In the laboratory, CdAs2 (I4122, tetragonal) shows a band gap of 1.13 eV.
According to lab measurements, ZnS (extrapolated to 0 K, Varshni fit, 0 K) has a band gap of 3.84 eV.
According to lab measurements, InSb (direct) has a band gap of 0.24 eV.
According to lab measurements, ZnSnP2 has a band gap of 1.62 eV.
In the laboratory, C (diamond, onset of band-to-band absorption) shows a band gap of 5.48 eV.
According to lab measurements, GaAs0.5Sb0.5 (film, direct, epitaxial on InP, ordered alloy, 300 K) has a band gap of 0.8 eV.
In the laboratory, Na3Sb (P63/mmc, hexagonal, Na3As type, n-type) shows a band gap of 1.1 eV.
In the laboratory, CuIn5S4Se4 (film, spray pyrolysis) shows a band gap of 1.3 eV.
According to lab measurements, CdSe (direct) has a band gap of 1.84 eV.
According to lab measurements, GaSb (direct) has a band gap of 0.67 eV.
According to lab measurements, Cs3Cu2I5 (Pnma) has a band gap of 3.8 eV.
In the laboratory, TaON (approximate) shows a band gap of 2.4 eV.
According to lab measurements, AgGaSe2 has a band gap of 1.7 eV.
In the laboratory, GaP (F-43m, zinc blende, conduction band minimum at X, 300 K) shows a band gap of 2.26 eV.
In the laboratory, Ag7PbP3S12 (monoclinic) shows a band gap of 2.09 eV.
In the laboratory, Sm2S3 shows a band gap of 2.6 eV.
According to lab measurements, CuSbS2 (film, direct, solvothermally prepared) has a band gap of 1.38 eV.
According to lab measurements, Si (0 K) has a band gap of 1.2 eV.
According to lab measurements, BaSi2O2N2 has a band gap of 6.6 eV.
In the laboratory, Sn2SbS2I3 (orthorhombic) shows a band gap of 1.5 eV.
According to lab measurements, InAs (direct, 0 K) has a band gap of 0.42 eV.
In the laboratory, SiC (4H, 298 K) shows a band gap of 3.27 eV.
In the laboratory, ZnSe (F-43m, cubic) shows a band gap of 2.82 eV.
In the laboratory, BiSCl (Pnma, SbSI type) shows a band gap of 1.89 eV.